Measured properties

Experiment gives P4O10 a heat of fusion of 48.1 kJ/mol.
Experiment gives H2O (ice) a heat of fusion of 5.98 kJ/mol.
Experiments find that PbO (powder, yellow) has a heat of fusion of 25.522 kJ/mol.
Experiments find that NiCl2 (R-3m, CdCl2 type) has a heat of fusion of 77.4 kJ/mol.
Experiments find that As2O3 (claudetite) has a heat of fusion of 18 kJ/mol.
Experiment gives BiBr3 a heat of fusion of 21.8 kJ/mol.
Experiments find that Au has a heat of fusion of 12.69 kJ/mol.
Experiment gives CuI a heat of fusion of 7.93 kJ/mol.
Experiments find that H2SeO4 (orthorhombic) has a heat of fusion of 14.4 kJ/mol.
Experiments find that OsO4 (yellow) has a heat of fusion of 14.28 kJ/mol.
Experiments find that SiH4 (I) has a heat of fusion of 0.6653 kJ/mol.
Experiments find that Pt has a heat of fusion of 22.1 kJ/mol.
Experiment gives LiNO3 a heat of fusion of 26.74 kJ/mol.
Experiment gives CaCl2 a heat of fusion of 28.55 kJ/mol.
Experiments find that Si has a heat of fusion of 51.1 kJ/mol.
Experiment gives COS a heat of fusion of 4.727 kJ/mol.